Measured properties

Experiment gives SiO2 (quartz, rotated AT-cut plate axes, not standard crystal axes) a piezoelectric coefficient e12 of -0.15233 C/m².